RbI (Fm-3m, NaCl structure, 298 K) by measurement -> zone-centre LO phonon 99 cm⁻¹
EuSe (face centered cubic) by measurement -> zone-centre LO phonon 182 cm⁻¹
InSb by measurement -> zone-centre LO phonon 196 cm⁻¹
AlAs (F-43m, zincblende, 300 K) by measurement -> zone-centre LO phonon 403.7 cm⁻¹
KF (Fm-3m, NaCl type) by measurement -> zone-centre LO phonon 326 cm⁻¹
CsI (Pm-3m, CsCl type) by measurement -> zone-centre LO phonon 88 cm⁻¹
AlN (film) by measurement -> zone-centre LO phonon 888 cm⁻¹
InAs (F-43m, zincblende) by measurement -> zone-centre LO phonon 242 cm⁻¹
AlN (P63mc, wurtzite, E1) by measurement -> zone-centre LO phonon 912 cm⁻¹
CuBr (from spacing of broad-band emission structure, low temperature) by measurement -> zone-centre LO phonon 169 cm⁻¹
CaF2 (Fm-3m, fluorite, 80 K) by measurement -> zone-centre LO phonon 472 cm⁻¹
SiC (along c) by measurement -> zone-centre LO phonon 972 cm⁻¹
GaAs (semi-insulating, average of two reflectance measurements, 298 K) by measurement -> zone-centre LO phonon 292.1 cm⁻¹
AlN (P63mc, E1, 77 K) by measurement -> zone-centre LO phonon 912 cm⁻¹
BaS by measurement -> zone-centre LO phonon 246 cm⁻¹
InSb (cubic) by measurement -> zone-centre LO phonon 200 cm⁻¹